Experimental results

Na (residual resistivity subtracted, 200 K) by measurement -> resistivity 2.9 μΩ cm
Fe (α bcc) by measurement -> resistivity 8.2 μΩ cm
Rb (polycrystal, 150 K) by measurement -> resistivity 5.3 μΩ cm
Tb by measurement -> resistivity 120 μΩ cm
Bi2.14Sr1.77Ca0.92Cu2O8 (Tc 93 K, along a, 125 K) by measurement -> resistivity 520 μΩ cm
Cu0.480Ni0.520 (50 wt% Cu, 293 K) by measurement -> resistivity 50 μΩ cm
Au by measurement -> resistivity 2.4 μΩ cm
TiB2 (673 K) by measurement -> resistivity 36 μΩ cm
Al (bulk) by measurement -> resistivity 2.7 μΩ cm
K (273.2 K) by measurement -> resistivity 6.5 μΩ cm
Ga by measurement -> resistivity 15 μΩ cm
Cu (electrical conductivity, rounded value, 298 K) by measurement -> resistivity 1.7 μΩ cm